Values from experiment

Task: give the experimental result for CuCl (F-43m, zincblende).
Answer: zone-centre LO phonon 198 cm⁻¹

Q: What zone-centre LO phonon has been measured for CuBr (F-43m, zincblende)?
A: 165 cm⁻¹.

Task: give the experimental result for ZnO (P63mc, wurtzite, A1).
Answer: zone-centre LO phonon 574.5 cm⁻¹

Q: What zone-centre LO phonon has been measured for PbF2 (Fm-3m, fluorite, 295 K)?
A: 337 cm⁻¹.

Q: What zone-centre LO phonon has been measured for GaAs (F-43m, zincblende, semi-insulating, 298 K)?
A: 291.5 cm⁻¹.

Task: give the experimental result for RbBr.
Answer: zone-centre LO phonon 127 cm⁻¹

Q: What zone-centre LO phonon has been measured for SiC (F-43m, film, 3C, epitaxial film on Si, under about 0.3 GPa residual tensile stress)?
A: 965.56 cm⁻¹.

Q: What zone-centre LO phonon has been measured for ZnO (E1)?
A: 593 cm⁻¹.